Researchers measured TiO2 and found that its cohesive energy is 6.45 eV per atom.
When Ge (sublimation energy) is measured, the cohesive energy is 3.9 eV per atom.
When I (enthalpy of atomization at 298 K, from standard state, 298 K) is measured, the cohesive energy is 1.1065 eV per atom.
Researchers measured Li2Te and found that its cohesive energy is 2.97 eV per atom.